Experiments find that H2O (amorphous, very-high-density amorphous ice (VHDA)) has a density of 1.25 g/cm³.

Experiments find that NbSi2 (P6222, CrSi2 type) has a density of 5.652 g/cm³.

Experiments find that Al2SiO5 (Pnma, sillimanite (fibrolite), given as specific gravity) has a density of 3.25 g/cm³.

Experiments find that B (polycrystal, 96-98% B, 1-3% carbon) has a density of 2.33 g/cm³.

Experiment gives CsSnPS4 (100 K) a density of 3.5617 g/cm³.

Experiments find that BaSr0.5Os0.5O3 (perovskite, from unit-cell volume) has a density of 6.949 g/cm³.

Experiments find that BaCu2Fe16O27 (W-type hexaferrite) has a density of 5.36 g/cm³.

Experiment gives Cu13Ge2Fe2S16 (germanite, cubic) a density of 4.47 g/cm³.

Experiment gives Sn (initial density of shock samples) a density of 7.28 g/cm³.

Experiment gives PbZn2(AsO4)2(H2O)2 (helmutwinklerite) a density of 5.3 g/cm³.

Experiments find that Mn3Al2Si3O12 (spessartite garnet) has a density of 4.16 g/cm³.

Experiment gives Pb5Sb4S11 (P21/c, boulangerite) a density of 6.23 g/cm³.